YSr2Cu2.8Fe0.2O7 (relative to alpha-Fe; doublet II, square-pyramidal Cu(2) site; oxygen content nominal, for Fe, 298 K) by measurement -> isomer shift -0.004 mm/s
FeCl3 (relative to iron foil, high-spin Fe(III), for Fe) by measurement -> isomer shift 0.46 mm/s
KTaO3 (relative to 181W in single-crystal W source, for Ta, 298 K) by measurement -> isomer shift -8.1 mm/s
NiTiO3 (relative to Fe metal; dilute Fe probe, for Fe, 298 K) by measurement -> isomer shift 1.1 mm/s